formula, source, saturation moment per atom [μB]
"Pr2Fe3Co11B (powder, extrapolated to 1/H = 0, 77 K)", measured, 1.6
"MgFe2O4 (Fd-3m, polycrystal, spinel)", measured, 0.16
"DyCo12B6 (R-3m, at 2 T, 4 K)", measured, 0.31
Ni0.983Cr0.017 (extrapolated to 0 K), measured, 0.53
Mn0.9Zn0.1Fe2O4 (spinel), measured, 0.79
Zn0.978Mn0.022O (printed per dopant cation), measured, 0.0018
"Fe (Im-3m, film, bcc, 1.2 nm film on V(110), Cr capped, 2 K)", measured, 2
"Ni (Fm-3m, fcc, 0 K)", measured, 0.6
"PdFe (extrapolated to 0 K and infinite field, 0 K)", measured, 1.6
Ba2Mn2Fe12O22 (Y-type hexaferrite), measured, 0.28
Tb (extrapolated to 0 K), measured, 9.2
Li0.15Zn0.7Fe2.15O4, measured, 0.26
"CoFe2O4 (spinel, in the basal plane, 10 K)", measured, 0.52
"CoFe2O4 (spinel, 0 K)", measured, 0.56
"CdCr2Se4 (Fd-3m, spinel, flux grown, 4.2 K)", measured, 0.85
"LuFe4B (in 1 T, 5 K)", measured, 1
"Zn0.4Ge0.6Ni1.2Fe0.8O4 (spinel, 298 K)", measured, 0.09
Bi2NiMnO6 (bulk), measured, 0.4
Gd0.8Dy0.2Co5, measured, 0.19
"Fe0.7Co0.3 (approximate, slightly below this value; approximate composition)", measured, 2.5
"ErOs2 (P63/mmc, MgZn2 type, 0 K)", measured, 1.8
Fe0.67Co0.33 (extrapolated to 0 K), measured, 2.5
"NdFe4.29Co5.71SiC0.5 (I41/amd, powder, BaCd11 type, 4.2 K)", measured, 1.2
"Fe3Al0.5Si0.5 (spontaneous magnetisation, 10 K)", measured, 1.4